Measured properties

As measured, BiMnO3 (film, on SrTiO3, grown at 0.05 mbar oxygen, 5 K) is found to have a saturation moment per atom of 0.57 μB.